Measured properties

According to lab measurements, Cr7C3 (micro-constituent in alloy cast iron) has a Knoop hardness of 1740 kgf/mm².

In the laboratory, W shows a Knoop hardness of 350 kgf/mm².

In the laboratory, SrF2 (Fm-3m, (100) face, CaF2 type, along [100]) shows a Knoop hardness of 154 kgf/mm².

According to lab measurements, CaCO3 (R-3c, calcite, approximate value) has a Knoop hardness of 150 kgf/mm².

In the laboratory, SiO2 (amorphous, fused silica, flame hydrolysis (wet), Type III) shows a Knoop hardness of 580 kgf/mm².

According to lab measurements, ZrC (ceramic, cubic, 100 g load, hot pressed) has a Knoop hardness of 2090 kgf/mm².

In the laboratory, Sn (body-centred tetragonal) shows a Knoop hardness of 7 kgf/mm².

According to lab measurements, TiN (120 g load) has a Knoop hardness of 2100 kgf/mm².

In the laboratory, SiC (polycrystal, CVD material, 500 g load) shows a Knoop hardness of 2540 kgf/mm².

In the laboratory, ZnSe (polycrystal, hot-pressed Irtran) shows a Knoop hardness of 150 kgf/mm².

According to lab measurements, W2B5 has a Knoop hardness of 2700 kgf/mm².

In the laboratory, KBr (cubic, 200 g load, along <100>) shows a Knoop hardness of 7 kgf/mm².